Measured properties

AlP (at the band gap energy) by measurement -> refractive index 2.97
(NH4)4Ce(SO4)4(H2O)2 (at 589 nm, least principal value) by measurement -> refractive index 1.57
Ca2Cu(UO2)(CO3)4(H2O)6 (P21, at 589 nm, voglite, greatest principal value) by measurement -> refractive index 1.564
Ca3(B(OH)4)4(OH)2 (at 589 nm, olshanskyite, middle principal value) by measurement -> refractive index 1.568
TiO2 (film, at 530 nm, evaporated from TiO, substrate 250 C) by measurement -> refractive index 2.38
BeI2 (at 589 nm, tetragonal) by measurement -> refractive index 1.99
ZnS (polycrystal, at 8000 nm) by measurement -> refractive index 2.2212
Ca2SiO4 (at 589 nm, α', greatest principal value) by measurement -> refractive index 1.732
(NH4)2MoO3F2 (at 589 nm, greatest principal value) by measurement -> refractive index 1.886
Hf (at 124 nm, in the basal plane) by measurement -> refractive index 1.32
CaB2Si2O8 (at 535 nm, danburite, greatest principal value) by measurement -> refractive index 1.6393
SiO2 (at 627.8 nm, quartz, absolute index (relative to vacuum), in the basal plane, 296 K) by measurement -> refractive index 1.5431
Li2SO4(H2O) (P21, at 589 nm, monoclinic, least principal value) by measurement -> refractive index 1.4596
Na2SO3 (P-3, at 589 nm, along c) by measurement -> refractive index 1.515
SiO2 (at 8000 nm, quartz, in the basal plane) by measurement -> refractive index 0.42984
LiNbO3 (at 404.63 nm, congruent composition, Li/Nb = 0.946, in the basal plane) by measurement -> refractive index 2.4317
CaCuSi4O10 (at 589 nm, Egyptian blue, in the basal plane) by measurement -> refractive index 1.635
CsI (emission peak 315 nm) by measurement -> refractive index 1.95
TiO2 (film, at 640 nm, 140 nm thick, substrate at 175 C) by measurement -> refractive index 2.25
ThO2 (film, at 248 nm) by measurement -> refractive index 1.9
Zr(NO3)4(H2O)5 (at 589 nm, triclinic, greatest principal value) by measurement -> refractive index 1.61
CaCl2(H2O)6 (at 589 nm, antarcticite, along c) by measurement -> refractive index 1.495
CaC2 (at 589 nm, tetragonal form) by measurement -> refractive index 1.75
CrO(OH) (at 589 nm, along c) by measurement -> refractive index 1.975
SrAl3(PO4)2(OH)5(H2O) (at 589 nm, goyazite, natural mineral with minor Ba, in the basal plane) by measurement -> refractive index 1.62
Ba(UO2)2(PO4)2(H2O)10 (at 589 nm, uranocircite II, along c) by measurement -> refractive index 1.574
Fe3AlC0.8 (at 545 nm) by measurement -> refractive index 1.84
PbCrO4 (P21/c, at 671 nm, crocoite, Li light, greatest principal value) by measurement -> refractive index 2.66
Na3AlF6 (at 589 nm, cryolite, natural mineral) by measurement -> refractive index 1.34
Cr (at 435.8 nm, polished bulk metal) by measurement -> refractive index 2.11
K2SeO4 (at 656 nm, orthorhombic, greatest principal value) by measurement -> refractive index 1.5422
Ti (film, at 630 nm) by measurement -> refractive index 2.9